Laboratory data

formula, source, unit cell
Zn2InSe3I (cubic), experimental, a = 5.693 Å
B6P (rhombohedral), experimental, "a = 5.984 Å, c = 11.85 Å"
"LiGa (Fd-3m, NaTl type (B32))", experimental, a = 6.208 Å
Ba3FeS5 (P-6c2), experimental, "a = 9.218 Å, c = 18.042 Å"
Ta11Ge4Te22 (orthorhombic), experimental, b = 14.025 Å
"Bi0.95Eu0.05FeO3 (R3c, film, rhombohedral R3c, nominal composition, coexists with tetragonal phase)", experimental, "a = 5.58 Å, c = 13.65 Å"
"Ni(OH)2 (powder, β)", experimental, c = 4.607 Å
"K (Im-3m, bcc)", experimental, a = 5.27 Å
"Nb0.76Sn0.24 (Pm-3n, A15)", experimental, a = 5.291 Å
TmBa2Cu3O7 (average of several reports), experimental, "a = 3.84 Å, b = 3.883 Å, c = 11.574 Å"
LiUF5 (tetragonal), experimental, "a = 14.884 Å, c = 6.547 Å"
Al2Si2O5(OH)4 (dickite), experimental, "a = 5.178 Å, b = 8.937 Å, c = 14.738 Å"
"ZrW2 (Fd-3m, C15)", experimental, a = 7.613 Å
Pb3(OH)2(CO3)2, experimental, a = 9.06 Å
As8S9 (alacranite), experimental, "a = 9.942 Å, b = 9.601 Å, c = 9.178 Å"
CdSO4 (orthorhombic), experimental, "a = 4.709 Å, b = 6.562 Å, c = 4.694 Å"